Laboratory data

composition, source, thermal conductivity [W/(m K)]
"Be3Al2Si6O18 (beryl, along a, 298 K)", measured, 4.35
"CrB2 (P6/mmm, AlB2 type)", measured, 20.5